| Material | Eg (eV) |
|---|---|
| Ca2Sb2O7 | 4.02 |
| IrAsSb | 0.4 |